Experimental results

compound	bond length (experimental) [Å]
In0.995Ga0.005Sb (local distance around dilute Ga, for Ga-Sb)	2.67